Values from experiment

formula	bond length (experimental) [Å]
K2As2F10O(H2O) (As(2) to bridging O, for As-O)	1.7